Measured properties

UBe12.88Ga0.12 (powder, arc cast, nominal composition, 298 K) | lab-measured | unit cell a = 10.26 Å
U2PTe2O (pseudo-tetragonal cell, monoclinic distortion, 120 K) | lab-measured | unit cell a = 4.04 Å, c = 32.07 Å
Mn0.86Al1.14SiO5 (kanonaite) | lab-measured | unit cell a = 7.96 Å, b = 8.05 Å, c = 5.62 Å
Zn3TeMo6O24(H2O)20 | lab-measured | unit cell a = 17.68 Å, c = 19.55 Å
ThNCl (P4/nmm, PbFCl type) | lab-measured | unit cell a = 4.1 Å, c = 6.89 Å
Te (298 K) | lab-measured | unit cell a = 4.45 Å, c = 5.91 Å
Y0.25Sc0.75CrB4 (298 K) | lab-measured | unit cell a = 5.89 Å, b = 11.31 Å, c = 3.37 Å
(NH4)3H(SO4)2 (letovicite) | lab-measured | unit cell a = 15.44 Å, b = 5.87 Å, c = 10.17 Å
NaNdSe2 (R-3m, NaFeO2 type) | lab-measured | unit cell a = 4.25 Å, c = 20.82 Å
PmBr3 (PuBr3 type) | lab-measured | unit cell a = 4.08 Å, b = 12.65 Å, c = 9.12 Å
Ca3SiO5 (R3m, R, 1473 K) | lab-measured | unit cell a = 7.13 Å, c = 25.59 Å
Cu2Se (fluorite type) | lab-measured | unit cell a = 5.76 Å